Experimental results

composition	heat of fusion (measured) [kJ/mol]
NaNO3	15.1